formula, source, static permittivity
SrCl2(H2O)6, measured, 8.5
InP (300 K), measured, 12.6
MgGa2O4 (spinel), measured, 11.7
"Al2O3 (ceramic, 99.5% pure alumina)", measured, 9.9
"KTaO3 (Pm-3m, ceramic, cubic perovskite, low-temperature maximum, initial K/Ta = 1.02, about 88% dense)", measured, 4000
"Ag3AsS3 (R3c, proustite, constant stress, along a)", measured, 21.5
"BaLa4Ti4O15 (ceramic, microwave, sintered at 1600 C)", measured, 44.4
"La0.2Y1.8O3 (film, sputtered, annealed at 600 C in N2)", measured, 15
"CaSO4(H2O)2 (component eps22, 298 K)", measured, 5.24
"SiC (6H, 300 K)", measured, 10
"(K0.6Na0.4Nb0.965Sb0.035O3)0.95(BaZrO3)0.02(Bi0.5K0.5HfO3)0.03 (ceramic, perovskite, R-T coexistence, 298 K)", measured, 4200
"DyTiNbO6 (Pbcn, ceramic, euxenite, at microwave frequency)", measured, 22